Band gap
- LaFe0.5Mo0.5O3: 2.03 eV
- LaPt5: 0 eV